Laboratory data

## CoF2 (at 589 nm, in the basal plane)
Experimental results
refractive index: 1.52

## Pb0.83Sn0.17Te (77 K)
Experimental results
refractive index: 6.75

## LiTaO3 (at 600 nm, along c)
Experimental results
refractive index: 2.2

## TiO2 (amorphous, film, at 550 nm, reactive ion plated, 271 nm thick, 100 C substrate)
Experimental results
refractive index: 2.527